Values from experiment

| formula | melting point [°C], experimental |
|---|---|
| CaB6 (Pm-3m, CaB6 type) | 2240 |
| Tm2O3 | 2420 |
| Hg2Br2 | 407 |
| Pb2P2Te6 | 406 |